Reported measurements

Measurements on Ba4.5La9Ti18O54 (ceramic, at microwave frequency, hot-pressed) yield a static permittivity of 110. Measurements on CoNb2O6 (component eps11, at 5-500 kHz, along a, 298 K) yield a static permittivity of 18.4. By experiment, one obtains for Si (at 0.1-1 MHz) a static permittivity of 11.8. Measurements on MnNb2O6 (at 5-500 kHz, along b, 298 K) yield a static permittivity of 16.1. By experiment, one obtains for CoNb2O6 (eps11, at 5-500 kHz, along a, 298 K) a static permittivity of 18.4. By experiment, one obtains for Hf0.45Zr0.55O2 (film, approximate, mixed phases near morphotropic phase boundary, ALD film with tuned oxygen vacancies) a static permittivity of 67. Measurements on BaTiO3 (tetragonal perovskite, single domain, free (unclamped), along c, 298 K) yield a static permittivity of 203. Measurements on Ba4(Sm0.7Bi0.3)9.333Ti18O54 (ceramic, microwave frequency) yield a static permittivity of 103.3. By experiment, one obtains for LiTaO3 (unclamped, along c) a static permittivity of 47. By experiment, one obtains for Bi0.5Na0.5TiO3 (R3c, ceramic, rhombohedral perovskite, at 1 MHz) a static permittivity of 525. By experiment, one obtains for Se (gray (trigonal), low frequency, along c) a static permittivity of 12.2. By experiment, one obtains for CaLi0.286Nb0.571W0.143O3 (ceramic, at microwave frequency) a static permittivity of 30.